As measured, WN2 (hexagonal) is found to have a density of 7700 kg/m³.
PbAl2O4 (P21) was studied experimentally, and its density equals 5640 kg/m³.
As measured, ZrO2 (P21/c, monoclinic, 298 K) is found to have a density of 5750 kg/m³.
Ca5(SiO4)2(CO3) (P21/c, spurrite) was studied experimentally, and its density equals 3024 kg/m³.
As measured, (NH4)2PtCl6 (293 K) is found to have a density of 3065 kg/m³.
Fe3O4 (magnetite, calculated from cell dimensions) was studied experimentally, and its density equals 5200 kg/m³.
As measured, As (stable grey form, rhombohedral) is found to have a density of 5700 kg/m³.
Zn (polycrystal, 600 K) was studied experimentally, and its density equals 6935 kg/m³.
As measured, CuCl2(H2O)2 (298 K) is found to have a density of 2540 kg/m³.
Xe (solid) was studied experimentally, and its density equals 3560 kg/m³.
As measured, FeCl2(H2O)4 (monoclinic, 298 K) is found to have a density of 1930 kg/m³.
Ni (300 K) was studied experimentally, and its density equals 8899 kg/m³.
Ca4Al2O6Cl2(H2O)10 (α, AFm, monoclinic) was studied experimentally, and its density equals 2065 kg/m³.
As measured, Zr (polycrystal, iodide-process metal, >99.9% Zr) is found to have a density of 6510 kg/m³.
As measured, Mo (approximate) is found to have a density of 10190 kg/m³.
TiO (NaCl-related) was studied experimentally, and its density equals 4927 kg/m³.
W (600 K) was studied experimentally, and its density equals 19220 kg/m³.
As measured, Cu (commercial purity, 873 K) is found to have a density of 8680 kg/m³.
As measured, CuCN (298 K) is found to have a density of 2920 kg/m³.
Be (99.5% pure, 273.15 K) was studied experimentally, and its density equals 1850 kg/m³.
Fe (solid at melting point, 1809 K) was studied experimentally, and its density equals 7265 kg/m³.
NbO2 was studied experimentally, and its density equals 5980 kg/m³.
As measured, Al2O3 (ceramic, 293.15 K) is found to have a density of 3984 kg/m³.
Th (cubic, 298 K) was studied experimentally, and its density equals 11720 kg/m³.
W (approximate, 293 K) was studied experimentally, and its density equals 19300 kg/m³.
As measured, KNa22(SO4)9(CO3)2Cl (hanksite) is found to have a density of 2500 kg/m³.
W (1000 K) was studied experimentally, and its density equals 19080 kg/m³.
Mg(NO3)2(H2O)6 (298 K) was studied experimentally, and its density equals 1636 kg/m³.
As measured, Co3(VO4)2 (Cmce) is found to have a density of 4500 kg/m³.
As measured, Mn (Fm-3m, γ, 293 K) is found to have a density of 7180 kg/m³.
As measured, Cu (fcc) is found to have a density of 8890 kg/m³.
As measured, ThO2 (cubic, 298 K) is found to have a density of 9860 kg/m³.